Laboratory data

By experiment, one obtains for NaCl (above 550 C, for Na) a diffusion prefactor D0 of 3.13 cm²/s.
By experiment, one obtains for Fe0.866Ni0.134 (γ, 0.06 wt% C, for Ni, 1323 to 1573 K) a diffusion prefactor D0 of 0.42 cm²/s.
By experiment, one obtains for Nb (bcc, small D concentration, for D) a diffusion prefactor D0 of 0.00052 cm²/s.
Measurements on FeOOH (goethite, 3He, sample 114, domain radius 0.5 um, for He) yield a diffusion prefactor D0 of 4880 cm²/s.
Measurements on Er (P63/mmc, hcp (A3), for Er, in the basal plane, 1475 to 1685 K) yield a diffusion prefactor D0 of 4.51 cm²/s.
Measurements on Si (concentration dependence not taken into account, for Tl, 1378 to 1633 K) yield a diffusion prefactor D0 of 16.5 cm²/s.
Measurements on KCl (for Bi, 670 to 950 K) yield a diffusion prefactor D0 of 0.0056 cm²/s.
By experiment, one obtains for AgI (α, for I) a diffusion prefactor D0 of 4.8e-05 cm²/s.
By experiment, one obtains for InAs (F-43m, zinc blende, for Te, 873 to 1173 K) a diffusion prefactor D0 of 3.43e-05 cm²/s.
By experiment, one obtains for Al (for H) a diffusion prefactor D0 of 0.21 cm²/s.
Measurements on Ca5(PO4)3F (apatite, 4He, natural Durango apatite, for He) yield a diffusion prefactor D0 of 31.6 cm²/s.
By experiment, one obtains for Zr (β, chemical diffusion, 0-3.9 at% Sn, for Sn, 1373 to 1573 K) a diffusion prefactor D0 of 0.00069 cm²/s.